composition	shear modulus (lab-measured) [GPa]
Pb (Fm-3m, fcc, 300 K)	7.3
NbC (cubic, 2223 K)	138
SiO2 (amorphous, fused silica)	33.4
Co (hcp)	76.4
Fe (Im-3m, α, bcc)	84.8
CaCO3 (calcite)	30.7
Sc (hexagonal)	29.1
SiC (ceramic, α, sintered, 1273 K)	169
ScAlO3 (perovskite, isotropic aggregate)	140
Gd (0 K)	24
Al (300 K)	25.4
NaCl (halite, isotropic average from single-crystal constants, 298 K)	14.7
Ge (isotropic aggregate from single-crystal elastic constants)	54.5
Fe2SiO4 (fayalite)	50
Al2O3 (R-3c, ceramic, α, 99.9% pure, grain size 1-6 um, density 3.96 g/cm3)	158
Zn (P63/mmc, polycrystal, hcp)	39.5